Measured properties

formula	transverse speed of sound (experimental) [m/s]
UPt3 (hexagonal, polarised in basal plane, along c)	1385
TeO2 (P41212, paratellurite, polarized [1-10]; from elastic constants, along [110])	616
Cu (isotropic, derived from tabulated elastic moduli)	2323
Na2CoGeO4 (orthorhombic, along [101])	2610
Fe (polycrystal, soft iron)	3225
Au (polarised in (100) plane, along [100])	1482
Al (approximate, rounded value)	3000
Fe (293 K)	3240
Ti2AlN (211 MAX phase)	5328
In (polarised in (001) plane, from elastic constants and density, along [001])	946
LiNa5Mo9O30 (polarised along c, along a)	1187
GaPO4 (AT-cut plate, thickness shear mode, along normal to AT cut)	2700
SnTe (Fm-3m, rock salt, polarised along [001], along [110], 300 K)	1388
LiNa5Mo9O30 (polarised along b, along a)	1279
Cr (Im-3m, polycrystal, bcc)	3999
UO2	2750
K0.47Na0.53NbO3 (poled along [001]C, polarised perpendicular to poling (c66), along [100], 298 K)	4028
KBr (polarised along [001], along [110])	1360
W (Im-3m, bcc)	2840
Al	3112
Pb (polycrystal)	701
Cu	2160
Al	3166
Er	1810
Zn (P63/mmc, hcp (Mg type))	2290
Al68.7Pd21.7Mn9.6 (icosahedral quasicrystal)	3590
BN (F-43m, zincblende, orientational average)	10780
Zn	2400
SiC (ceramic, density 3.1 g/cm3)	7640
YFeO3	4000
LiNbO3 (slow shear mode, along a)	4034.1
LiGaO2 (mm2, thickness shear, piezoelectrically stiffened, along b)	3690